Values from experiment

formula & method & Néel temperature [K] \\
\hline
CsMnI3 (lower of two successive magnetic transitions (TN2)) & experiment & 8.2 \\